Experimental results

Experiment gives Ca0.591Na0.409Mg0.591Al0.409Si2O6 (omphacite, hydrous, about 710 ppm water) an elastic constant C11 of 245 GPa.

Experiment gives Ta (cubic, adiabatic, 298 K) an elastic constant C11 of 261 GPa.

Experiment gives Al (rounded, listed as longitudinal stiffness, 298 K) an elastic constant C11 of 110 GPa.

Experiments find that CaCO3 (R-3c, calcite, 298 K) has an elastic constant C11 of 147.97 GPa.

Experiment gives CsBr (295 K) an elastic constant C11 of 30.97 GPa.

Experiments find that Cu (300 K) has an elastic constant C11 of 168 GPa.

Experiments find that KBr (300 K) has an elastic constant C11 of 34.63 GPa.

Experiment gives CuCl (cubic, 298 K) an elastic constant C11 of 45.4 GPa.